Experimental results

composition	resistivity (experimental) [μΩ cm]
Ca (electrical conductivity, 300 K)	3.85